Laboratory data

As measured, Mg2BN2Cl (powder, orthorhombic) is found to have a unit cell of a = 6.614 Å, b = 9.766 Å, c = 10.6 Å. As measured, Pa (tetragonal) is found to have a unit cell of a = 3.93 Å. As measured, Cu2SnS3 (ZnS type) is found to have a unit cell of a = 5.43 Å. As measured, YBa2Cu3O6.35 (tetragonal average cell) is found to have a unit cell of a = 3.84 Å, c = 11.75 Å. As measured, La2CuO4 (ceramic, non-superconducting majority phase of phase-separated La2CuO4+delta, 20 K) is found to have a unit cell of a = 5.337 Å, b = 13.12 Å, c = 5.417 Å. Er (P63/mmc, hcp) was studied experimentally, and its unit cell equals a = 3.55 Å, c = 5.59 Å. As measured, B2O3 (B2O3-I) is found to have a unit cell of a = 4.336 Å, c = 8.34 Å. As measured, LiNiVO4 (Fd-3m, powder, inverse spinel) is found to have a unit cell of a = 8.221 Å. NaU2(PO4)3 (298 K) was studied experimentally, and its unit cell equals a = 17.34 Å, b = 6.81 Å. As measured, ThSi2 (I41/amd, ThSi2 type (tI12)) is found to have a unit cell of a = 4.134 Å, c = 14.375 Å. As measured, Li2NH4(PO3)3 is found to have a unit cell of a = 12.199 Å, b = 13.047 Å, c = 10.537 Å. As measured, Ca2Mg5Si8O22F2 (fluortremolite) is found to have a unit cell of a = 9.78 Å, b = 18.01 Å, c = 5.27 Å.